Measured properties

Measurements on Pb3Bi2S6 (lattice part, n-type, 720 K) yield a thermal conductivity of 0.6 W/(m K).

Measurements on Mg0.78Fe0.22SiO3 (orthopyroxene (bronzite)) yield a thermal conductivity of 4.16 W/(m K).

Measurements on U (highest-purity specimen, 300 K) yield a thermal conductivity of 28 W/(m K).

By experiment, one obtains for V (293 K) a thermal conductivity of 31.4 W/(m K).

By experiment, one obtains for Al2O3 (ceramic, α, sintered, 77 K) a thermal conductivity of 150 W/(m K).

Measurements on TiC (ceramic, 293 K) yield a thermal conductivity of 32 W/(m K).

Measurements on Ti (α) yield a thermal conductivity of 15.1 W/(m K).

By experiment, one obtains for Si3N4 (ceramic, 298 K) a thermal conductivity of 15.1 W/(m K).